Reported measurements

Q: What density has been measured for Cu2Se (P2221, orthorhombic, phase coexisting with AgCuSe in Ag0.4Cu1.6Se crystal, 293 K)?
A: 6.93 g/cm³.

Task: give the experimental result for Ca3Be2Si3O10(OH)2 (P42/n, aminoffite, calculated from cell).
Answer: density 2.86 g/cm³

Q: What density has been measured for CuCl (nantokite, specific gravity)?
A: 4.136 g/cm³.

Task: give the experimental result for Cr3Si (cubic).
Answer: density 6.45 g/cm³

Q: What density has been measured for Y3Al5O12 (100 K)?
A: 4.564 g/cm³.

Task: give the experimental result for Ge4S6I4 (trigonal, calculated from X-ray cell).
Answer: density 3.54 g/cm³

Q: What density has been measured for Al4(Si4O10)(OH)8 (kaolinite, average value for the mineral)?
A: 2.63 g/cm³.

Q: What density has been measured for Pd0.772Cu0.228?
A: 11.4 g/cm³.

Q: What density has been measured for Cr (291 K)?
A: 7.21 g/cm³.

Task: give the experimental result for BeO (ceramic, theoretical full density).
Answer: density 3.01 g/cm³

Task: give the experimental result for Al12(SO4)5(OH)26(H2O)20 (zaherite).
Answer: density 2.01 g/cm³

Task: give the experimental result for Ca2SiO4 (P21/c, β (larnite)).
Answer: density 3.326 g/cm³

Q: What density has been measured for KAlSi3O8 (orthoclase, specific gravity of natural mineral)?
A: 2.56 g/cm³.

Task: give the experimental result for Na4AlBeSi4O12Cl (tugtupite, mean specific gravity of gem material).
Answer: density 2.4 g/cm³

Q: What density has been measured for CuSeO3(H2O)2 (chalcomenite)?
A: 3.31 g/cm³.

Task: give the experimental result for Al2(SO4)3(H2O)18 (298 K).
Answer: density 1.7 g/cm³

Q: What density has been measured for TiH2 (I4/mmm, tetragonal)?
A: 3.91 g/cm³.

Task: give the experimental result for U2N3 (β, hexagonal).
Answer: density 12.45 g/cm³

Q: What density has been measured for Hf(BH4)4 (P-43m)?
A: 1.85 g/cm³.

Q: What density has been measured for (NH4)2SiF6 (cubic)?
A: 2.01 g/cm³.

Task: give the experimental result for CuTeO3(H2O)2 (P212121, teineite, directly measured).
Answer: density 3.8 g/cm³

Task: give the experimental result for CsGaSnS4 (α, orthorhombic, calculated from X-ray cell).
Answer: density 3.705 g/cm³

Task: give the experimental result for Cu(NO3)2(H2O)6 (P-1).
Answer: density 2.074 g/cm³

Q: What density has been measured for Ti (polycrystal, commercially pure, wrought, 298 K)?
A: 4.51 g/cm³.

Q: What density has been measured for GeS2?
A: 3.09 g/cm³.

Q: What density has been measured for Ca3V2Si3O12 (goldmanite)?
A: 3.765 g/cm³.

Q: What density has been measured for NbNi2Sn (Fm-3m, powder, AlCu2Mn type)?
A: 9.34 g/cm³.

Q: What density has been measured for CaSn(BO3)2 (R-3, nordenskiöldine)?
A: 4.2 g/cm³.

Q: What density has been measured for Sn2P2Se6 (monoclinic)?
A: 4.99 g/cm³.

Task: give the experimental result for CsI (cubic, Tl-doped scintillator).
Answer: density 4.51 g/cm³

Task: give the experimental result for BN (α, hexagonal (graphite-like)).
Answer: density 2.29 g/cm³

Task: give the experimental result for Al2(SO4)(OH)4(H2O)5 (meta-aluminite, calculated from X-ray cell).
Answer: density 2.17 g/cm³